composition	size of the valence band offset (experimental) [eV]
AlN (film, AlN grown on GaN, approximate, with GaN, GaN's edge is higher)	0.6
ZrO2 (with Si)	3.1
ZnSe (with GaAs)	0.96
GaAs (at Γ point, with AlAs, GaAs's edge is higher)	0.55
GaAs ((100) face, GaAs on InAs(100), with InAs)	0.17
TiO2 (film, with In0.53Ga0.47As, In0.53Ga0.47As's edge is higher)	2.5
Si (with InP)	0.57
GaN (P63mc, (0001) face, 2H, with SiO2, GaN's edge is higher)	2
CuInSe2 (with ZnS)	1.4
GaP (no intralayer, with Si, Si's edge is higher)	0.89
InP (with Ge)	0.64
InAs (with GaAs, InAs's edge is higher)	0.17
CuInSe2 (with ZnSe, CuInSe2's edge is higher)	0.78
ZrO2 (with Si)	3.6
ZnSe (with Ge, Ge's edge is higher)	1.4
GaAs (p-p heterojunction, with AlAs)	0.45